Values from experiment

## ZnS (F-43m, zincblende)
Experimental results
microindentation hardness: 1.8 GPa

## Mo2B (tetragonal)
Experimental results
microindentation hardness: 25 GPa